Experimental results

TiC (Fm-3m, NaCl type) | measured | linear thermal expansion coefficient 7.5 10⁻⁶/K
Ni75Al21V4 (1273 to 1473 K) | measured | linear thermal expansion coefficient 18 10⁻⁶/K
VC (293 to 973 K) | measured | linear thermal expansion coefficient 7.3 10⁻⁶/K
ScB2 (along c, 293 to 873 K) | measured | linear thermal expansion coefficient 7.6 10⁻⁶/K